Table 5. Bandgap of some solids
Material	E_g (eV)
Pb5Ge3O11	3.2
Pb3Yb	0